Values from experiment

ZrF4 | measured | heat of fusion 61 kJ/mol
Cu | measured | heat of fusion 13.31 kJ/mol